Reported measurements

compound, source, elastic constant C66 [GPa]
"Mg0.8Fe0.2SiO3 (orthorhombic pyroxene, 298 K)", measured, 77.7
BaMgF4 (293 K), measured, 24.7
"Hg (trigonal, solid mercury)", measured, 3.56
"BaSO4 (barite, 298 K)", measured, 27.78
(NH4)2BeF4 (230 K), measured, 9.39
"BaSO4 (barite, 298 K)", measured, 27
"Ca0.591Na0.409Mg0.591Al0.409Si2O6 (omphacite, hydrous, about 710 ppm water)", measured, 76
ThRu2Si2 (80 K), measured, 102
Li2B4O7, measured, 46.7
"CoSO4(H2O)7 (monoclinic, monoclinic, unique axis along z)", measured, 5.8
"Mg0.94Fe0.06SiO3 (orthorhombic pyroxene, 298 K)", measured, 77.1
"FeSiO3 (ferrosilite (orthorhombic pyroxene), 298 K)", measured, 49
"Cd (P63/mmc, hcp, 298 K)", measured, 37.4
La3Ga5.5Nb0.5O14 (langanite), measured, 41.16
"LiAlSi2O6 (spodumene, 298 K)", measured, 70.7
Na2SO4 (orthorhombic), measured, 24
"AlN (P63mc, wurtzite)", measured, 131
NaNO2, measured, 5
In (300 K), measured, 12.07
"Ca(OH)2 (P-3m1, portlandite)", measured, 35
"SiC (P63mc, 6H, 70 to 300 K)", measured, 204
"Sn (white tin, tetragonal, 288 K)", measured, 23.36